Values from experiment

Q: What pressure slope of the gap has been measured for MgWO4 (P2/c, wolframite, direct gap, approximate slope, up to 10 GPa, optical absorption)?
A: 13 meV/GPa.